| formula | unit cell, experimental |
|---|---|
| TiN (film, fcc, strained as-deposited 80 nm film, (111) oriented) | a = 4.299 Å |
| YbB6 (Pm-3m, CaB6 type) | a = 4.145 Å |
| La0.5Sr0.5Ga0.6Zr0.4O3 (ceramic, orthorhombic perovskite, oxygen-deficient, O3-delta, 298 K) | a = 7.984 Å, b = 5.642 Å, c = 5.643 Å |
| Ti2C0.76 (P-3m1, hexagonal, after hydrogen evacuation at 275 C) | a = 3.02 Å |